Laboratory data

Experiments find that K0.005Na0.697Ca0.298Al1.298Si2.702O8 (at 589 nm, plagioclase, heat-treated, after heat treatment, middle principal value) has a refractive index of 1.5483.

Experiments find that SrCl2(H2O)6 (at 589 nm, in the basal plane, 298 K) has a refractive index of 1.536.

Experiments find that Sb2O3 (powder, pigment) has a refractive index of 2.

Experiment gives Al2SiO5 (Pnma, at 589 nm, sillimanite, average over directions) a refractive index of 1.66.

Experiment gives TiO2 (film, at 700 nm) a refractive index of 2.69.

Experiment gives NaCl (Fm-3m, rock salt) a refractive index of 1.53.

Experiment gives Ca6Fe2(SO4)2.4(B(OH)4)1.2(OH)12(H2O)25 (P31c, at 589 nm, sturmanite, in the basal plane) a refractive index of 1.5.

Experiments find that B2O3 (amorphous, at 589 nm, fused glass) has a refractive index of 1.4637.

Experiments find that PbTe (film, within transparency range) has a refractive index of 5.1.

Experiments find that Ta (Im-3m, at 589 nm, bcc) has a refractive index of 2.05.

Experiment gives Cs (film, at 546 nm) a refractive index of 0.278.

Experiments find that Ca2Y2Al4(SiO4)4O2(OH)2 (P21/c, at 589 nm, pilawite-(Y), natural mineral, middle principal value) has a refractive index of 1.754.

Experiments find that CaS5(CaS2O3)(Ca(OH)2)6(H2O)20 (P21/c, at 589 nm, bazhenovite, middle principal value) has a refractive index of 1.619.

Experiment gives Na3MoCl6 (grain section value, least principal value) a refractive index of 1.646.

Experiments find that TlI (long-wavelength limit, n infinity) has a refractive index of 2.6.

Experiment gives NaAl3(PO4)2(OH)4(H2O)2 (P41212, at 589 nm, wardite, along c) a refractive index of 1.599.

Experiment gives CdS (at 10600 nm, hexagonal 6mm, along c) a refractive index of 2.239.

Experiment gives H2O (at 760.8 nm, ice, along c, 273 K) a refractive index of 1.3062.

Experiment gives LiNbO3 (R3c, at 420 nm, in the basal plane, 298 K) a refractive index of 2.4144.

Experiment gives Ca12Al14O32(OH)2 (at 589 nm) a refractive index of 1.62.

Experiment gives Mg5(CO3)4(OH)2(H2O)4 (at 589 nm, hydromagnesite, least principal value) a refractive index of 1.523.

Experiments find that ZnF2 (at 589 nm, along c) has a refractive index of 1.526.

Experiment gives Ag3AsS3 (at 589 nm, proustite, greatest principal value) a refractive index of 3.088.

Experiment gives GaAs (at 546.1 nm) a refractive index of 4.04.

Experiment gives SiO2 (amorphous, at 3500 nm, synthetic fused silica, Suprasil) a refractive index of 1.4059.

Experiments find that Al5Sb3O14(OH)2 (C2/m, at 589 nm, bahianite, least principal value) has a refractive index of 1.81.

Experiments find that FeAsO4(H2O)2 (at 589 nm, scorodite, middle principal value) has a refractive index of 1.795.

Experiment gives Al2O3 (film, indicative value, depends on deposition) a refractive index of 1.62.

Experiment gives CaS5(CaS2O3)(Ca(OH)2)6(H2O)20 (P21/c, at 589 nm, bazhenovite, greatest principal value) a refractive index of 1.697.

Experiment gives Ca4O(PO4)2 (at 589 nm, greatest principal value) a refractive index of 1.656.

Experiment gives AlAs (at 1550 nm) a refractive index of 2.89.

Experiments find that BaTiO3 (P4mm, at 550 nm, tetragonal, along c) has a refractive index of 2.399.